Laboratory data

compound	density (experimental) [g/cm³]
KAl3(OH)6(SO4)2 (alunite, specific gravity)	2.6
LaSi2 (tetragonal, theoretical density)	5.1
Cs2PoCl6 (face-centered cubic)	3.8
NaAlSi3O8 (Na-feldspar)	2.6
K3As (P63/mmc, hexagonal, calculated from crystal structure)	2.1
Mg80.4Cu19.6 (amorphous, metallic glass)	2.7
Sr	2.7
Ca2(UO2)(CO3)3(H2O)11 (liebigite)	2.4
Yb (293 K)	7
Sr(Fe0.5Nb0.5)O3 (perovskite-type)	5.6
Sr(NO2)2 (298 K)	2.8
TiS2 (hexagonal)	3.2
Al2O3 (fibre)	4
Cr (298 K)	7.2
Pr2(MoO4)3	4.8
Cu4Fe5S8 (haycockite, calculated from X-ray cell)	4.3
BaNa2Al4Si4O16 (banalsite)	3.1
La (hexagonal close-packed)	6.2
VCl2 (hexagonal)	3.1
V3B2 (tetragonal)	5.4
Zr2Si (I4/mcm, C16)	6
Li8ZrO6	3
NaF (Fm-3m, NaCl structure)	2.8
Eu (293 K)	5.2
Ca10(SiO4)3(SO4)3Cl2 (chlorellestadite, hexagonal, directly measured)	3
Rb6C60 (Im-3, bcc)	2.7
Ca2MgSi2O7 (akermanite, mineral specific gravity)	2.9
In2O3 (Ia-3, bixbyite, theoretical density from X-ray cell)	7.1
CuFe2O4 (X-ray density)	5.3
CaB6O10(H2O)4 (nobleite)	2.1
HfB (cubic, theoretical density)	13
HgS (cinnabar, given as specific gravity, 298 K)	8.1